Reported measurements

Measurements on CrAs (orthorhombic) yield a unit cell of a = 3.49 Å, b = 6.22 Å.
Measurements on Pu2C3 (I-43d, Pu2C3 type) yield a unit cell of a = 8.14 Å.
Measurements on YbLa2S4 (I-43d, Th3P4 type) yield a unit cell of a = 8.65 Å.
By experiment, one obtains for LuMo6Se8 (R-3, rhombohedral, hexagonal axes) a unit cell of a = 9.44 Å, c = 11.62 Å.
Measurements on Sb (hex) yield a unit cell of a = 4.31 Å, c = 11.27 Å.
By experiment, one obtains for Pb5Cu2(OH)6(SO4)3(CO3) (caledonite) a unit cell of a = 20.09 Å, b = 7.15 Å, c = 6.56 Å.
Measurements on LaAlO3 (Pm-3m, ideal cubic perovskite) yield a unit cell of a = 3.82 Å.
Measurements on Li0.6NbO2 (powder, hexagonal) yield a unit cell of a = 2.92 Å, c = 10.46 Å.